formula & method & density [g/cm³] \\
\hline
Ca2ZnSi2O7 (P-421m, hardystonite) & experiment & 3.42 \\
Cs2Ge4Se10 (monoclinic) & experiment & 4.471 \\